Values from experiment

composition & method & heat of adsorption [kcal/mol] \\
\hline
Rh (dilute layer, chemisorption, for H2) & experiment & 26 \\
Ni (film, initial value, falls with coverage, for O2, 298 K) & experiment & 115 \\
Ti (film, initial heat, dissociative chemisorption, for CO) & experiment & 155 \\
Re (film, for O2, 298 K) & experiment & 175 \\